{"formula": "PbTe", "source": "measured", "band gap [eV]": 0.2}
{"formula": "SnTe (Fm-3m, NaCl type, conduction minimum at L, 300 K)", "source": "measured", "band gap [eV]": 0.18}